Values from experiment

[experimental] Yb3O4Br (orthorhombic): density = 8.367 g/cm³
[experimental] MgAl2(PO4)2(OH)2 (lazulite, from specific gravity): density = 3.09 g/cm³
[experimental] Ca2Mg(AsO4)2(H2O)2 (talmessite): density = 3.5 g/cm³
[experimental] K (100 K): density = 0.894 g/cm³